P (white α, 298.15 K) by measurement -> heat capacity 23.825 J/(mol K)
Bi (mean over range, 273 to 373 K) by measurement -> heat capacity 26.08 J/(mol K)
Zr by measurement -> heat capacity 25.16 J/(mol K)
Ag (at STP) by measurement -> heat capacity 25.8 J/(mol K)
Sc (298.15 K) by measurement -> heat capacity 25.52 J/(mol K)
Ru (hcp, 293 K) by measurement -> heat capacity 24.5 J/(mol K)
Pb (mean over temperature range, 273 to 373 K) by measurement -> heat capacity 27.3 J/(mol K)
Co (α, 298.15 K) by measurement -> heat capacity 24.66 J/(mol K)
CuCl2 by measurement -> heat capacity 78.9 J/(mol K)
C (graphite, mean over the range, 273 to 373 K) by measurement -> heat capacity 10.1 J/(mol K)
InCl3 (C2/m, 298 K) by measurement -> heat capacity 95.3 J/(mol K)
Be (P63/mmc, hcp, 293 K) by measurement -> heat capacity 16.99 J/(mol K)
ZnS (Raytheon standard grade) by measurement -> heat capacity 45.8 J/(mol K)
UO2 (300 K) by measurement -> heat capacity 64.8 J/(mol K)
Sn (298 K) by measurement -> heat capacity 26.37 J/(mol K)
Hf (hcp, commercially pure, 0.2-3% Zr, 298 K) by measurement -> heat capacity 25.7 J/(mol K)